Experimental results

Zn (P63/mmc, hcp, 20 g load, η layer in galvanised coating) was studied experimentally, and its microindentation hardness equals 37 kgf/mm². ZrN (cubic) was studied experimentally, and its microindentation hardness equals 1520 kgf/mm². ZrSi2 (120 g load) was studied experimentally, and its microindentation hardness equals 900 kgf/mm². VSi2 (hexagonal) was studied experimentally, and its microindentation hardness equals 960 kgf/mm². As measured, Mo2B5 (50 g load) is found to have a microindentation hardness of 2350 kgf/mm². TiC0.62 (load 50 g) was studied experimentally, and its microindentation hardness equals 1930 kgf/mm². FeS2 (pyrite, natural mineral, mean value) was studied experimentally, and its microindentation hardness equals 1165 kgf/mm². AsSe9 (amorphous) was studied experimentally, and its microindentation hardness equals 65 kgf/mm². TiSi2 (100 g load) was studied experimentally, and its microindentation hardness equals 870 kgf/mm². As measured, Nb2Zn3 (polycrystal, phase grains in two-phase Nb-Zn alloy, 20-50 g load, 298 K) is found to have a microindentation hardness of 890 kgf/mm². TaSi2 (film, diffusion layer on Ta, siliconized 1200 C 6 h, 20 um below surface) was studied experimentally, and its microindentation hardness equals 1260 kgf/mm². W2C (50-100 g load) was studied experimentally, and its microindentation hardness equals 3000 kgf/mm². Fe (projected-area hardness from both Knoop diagonals, 0.98 N load, high-purity metal) was studied experimentally, and its microindentation hardness equals 198 kgf/mm². Pt (film, electrodeposited from fluoboric acid bath) was studied experimentally, and its microindentation hardness equals 220 kgf/mm². As measured, SiC (β, cubic) is found to have a microindentation hardness of 2500 kgf/mm². ThSi2 (I41/amd, α, ThSi2 type, 50 g load) was studied experimentally, and its microindentation hardness equals 1120 kgf/mm². As measured, TiB (Pnma, B27, orthorhombic, 50 g load) is found to have a microindentation hardness of 2800 kgf/mm². As measured, WC is found to have a microindentation hardness of 2400 kgf/mm². As measured, Mo3Si2 (tetragonal) is found to have a microindentation hardness of 1170 kgf/mm². As measured, CrN (21.0% N, load 50 g) is found to have a microindentation hardness of 1093 kgf/mm². As measured, V74.8Ce0.2Si25 (Pm-3n, Cr3Si type, solid solution saturated at 800 C) is found to have a microindentation hardness of 1430 kgf/mm². NbN was studied experimentally, and its microindentation hardness equals 1400 kgf/mm². Si3N4 (50 g load) was studied experimentally, and its microindentation hardness equals 3337 kgf/mm². As measured, VC0.91 (polycrystal, approximate value, hot pressed, 11% porosity) is found to have a microindentation hardness of 2300 kgf/mm².